## Ce (273 K)
Experimental results
resistivity: 80 μΩ cm

## Po (β, 298 K)
Experimental results
resistivity: 44 μΩ cm

## U (alpha, along [100], 273 K)
Experimental results
resistivity: 39 μΩ cm

## Au (electrical conductivity, high-purity, approximate, 300 K)
Experimental results
resistivity: 2.35 μΩ cm

## Ti2GeC (211 MAX phase, 300 K)
Experimental results
resistivity: 30 μΩ cm

## Al (conductivity, chemically pure, 373 K)
Experimental results
resistivity: 3.86 μΩ cm

## Ga (solid at melting point, approximate, along c, 303 K)
Experimental results
resistivity: 56 μΩ cm

## Mg (polycrystal, 866 K)
Experimental results
resistivity: 13.95 μΩ cm

## TaAl3
Experimental results
resistivity: 141.9 μΩ cm

## Pb (Fm-3m, fcc, 273 K)
Experimental results
resistivity: 19.2 μΩ cm

## CuCr2S4 (Fd-3m, spinel, 298 K)
Experimental results
resistivity: 900 μΩ cm

## W (Im-3m, bcc, 293 K)
Experimental results
resistivity: 5.5 μΩ cm

## Ho (polycrystal, 298 K)
Experimental results
resistivity: 88 μΩ cm

## In (273 K)
Experimental results
resistivity: 8.3 μΩ cm

## Be (printed as conductivity, 273 K)
Experimental results
resistivity: 2.8 μΩ cm

## Co (conductivity, 298 K)
Experimental results
resistivity: 5.26 μΩ cm